| compound | formation enthalpy [kJ/mol], lab-measured |
|---|---|
| Li2Te (298.15 K) | -355.64 |